When Au0.70Cu0.12In0.18 (P63/mmc, powder, hcp ζ, quenched from 475 °C, 303 K) is measured, the unit cell is a = 2.881 Å, c = 4.742 Å.
Researchers measured Ce3Ni2Ge7 (U3Fe2Si7 type) and found that its unit cell is a = 4.243 Å, b = 25.728 Å, c = 4.289 Å.
When Sr4.79Pb3.21Cu0.66O11.12 (P-62m) is measured, the unit cell is a = 10.072 Å, c = 3.542 Å.
When Cu2S (γ, hexagonal high chalcocite, phase stable above 103 C) is measured, the unit cell is c = 6.69 Å.
When NaCo(H2O)2(BP2O8)(H2O) (hexagonal) is measured, the unit cell is c = 15.847 Å.
When Ca2MnO3.75F0.25 (I4/mmm, powder, K2NiF4 type, along a, 298 K) is measured, the unit cell is a = 3.712 Å.
Researchers measured Sb2Te2GaCl4 (triclinic) and found that its unit cell is a = 9.444 Å, b = 13.419 Å, c = 17.918 Å.
Researchers measured BaCO3 (witherite) and found that its unit cell is b = 8.828 Å.